Measured properties

Task: give the experimental result for Li2SO4(H2O)1 (monoclinic, 298 K).
Answer: piezoelectric coefficient d23 -1.83 pC/N

Q: What piezoelectric coefficient d23 has been measured for Li2SO4(H2O)?
A: 1.7 pC/N.

Task: give the experimental result for NaH3(SeO3)2 (x perpendicular to b' and c', y = b', 193 K).
Answer: piezoelectric coefficient d23 9 pC/N